Reported measurements

## Hf3Ge2 (P4/mbm, U3Si2 type)
Measured results
unit cell: a = 7.06 Å, c = 3.72 Å

## Mg2InSbO6 (rhombohedral Mg3TeO6 type)
Measured results
unit cell: a = 8.768 Å, c = 10.496 Å